Values from experiment

| formula | bond length [Å], experimental |
|---|---|
| BN (F-43m, powder, zincblende (B3), for B-N) | 1.6 |
| La0.5Ca0.5Mn0.9Cu0.1O3 (Pnma, powder, orthorhombic perovskite, mean of six octahedral bonds, nominal composition, for Mn-O, 300 K) | 1.9 |
| NH4HSO4 (P21/c, I, monoclinic, S(2)-O(7), protonated oxygen, for S-O) | 1.6 |
| CrCl2 (rutile type, four of the six M-X bonds, for Cr-Cl) | 2.4 |
| AgCNO (R-3, trigonal, for Ag-C) | 2.2 |
| CrK(SO4)2(H2O)12 (bond with O...O 2.66 A, angle 180 deg, for O-H) | 1 |
| ThC2 (for C-C) | 1.3 |
| MgAlBO4 (mean over BO4 tetrahedra, for B-O) | 1.5 |